formula	volume thermal expansion coefficient (measured) [10⁻⁶/K]
Sc2(MoO4)3 (Pbcn, orthorhombic, Sc2(WO4)3 type, 180 to 300 K)	-6.3
Pb (293 K)	86.1
KClO4 (195 to 291 K)	140
CsCl (Pm-3m, bcc, 300 K)	141
CaF2 (Fm-3m, fluorite)	56
Al2SiO5 (Pnnm, andalusite, 298 K)	18.9
K2SO4 (Pnma, arcanite, 195 to 294 K)	130
C (Fd-3m, diamond, 293 K)	3.54
Al2SiO5 (P-1, kyanite)	25.4
NaI (303 to 348 K)	145
Cu	50.7
K (240 K)	211